Researchers measured Si (Fd-3m, diamond, typical value, 300 K) and found that its electron mobility is 1500 cm²/(V s).
Researchers measured GaN (hexagonal) and found that its electron mobility is 1300 cm²/(V s).
Researchers measured ZnSnN2 (film, highest obtained, unintentionally n-type, defective film on yttria-stabilized zirconia) and found that its electron mobility is 10 cm²/(V s).
Researchers measured GaAs (low field, 298 K) and found that its electron mobility is 7500 cm²/(V s).
When ZnO (film, 4.2e+20 carriers per cm³, 1 mol% Al-doped target, c(-)-polar film, Hall) is measured, the electron mobility is 46.7 cm²/(V s).
When Ga0.67Al0.33As (film, MBE, Si-doped, approximate value, Hall, 100 K) is measured, the electron mobility is 62 cm²/(V s).
Researchers measured Cd2SnO4 (film, 8.9e+20 carriers per cm³, degenerate n-type) and found that its electron mobility is 54.5 cm²/(V s).
Researchers measured Si (cubic, 298 K) and found that its electron mobility is 1500 cm²/(V s).
Researchers measured Ga2O3 (8.9e+17 carriers per cm³, β, optical mobility from plasma broadening, taking m*=0.28; n-type, unintentionally doped, along a) and found that its electron mobility is 37 cm²/(V s).
Researchers measured C (diamond, approximate value, 298 K) and found that its electron mobility is 1800 cm²/(V s).
When Si (film, 3.2e+20 carriers per cm³, P-doped plasma-CVD, annealed at 900 C, 340 nm thick, vacancy-rich, Hall, 298 K) is measured, the electron mobility is 57.09 cm²/(V s).
Researchers measured C (Fd-3m, diamond, approximate value, 298 K) and found that its electron mobility is 1800 cm²/(V s).